[measured] AgTlTe2 (I-4m2, 298 K): unit cell = a = 3.92 Å, c = 15.22 Å
[measured] Mn2P (Fe2P type): unit cell = a = 6.08 Å, c = 3.45 Å